Values from experiment

According to lab measurements, InSb (F-43m, zincblende, 300 K) has an electron mobility of 76000 cm²/(V s).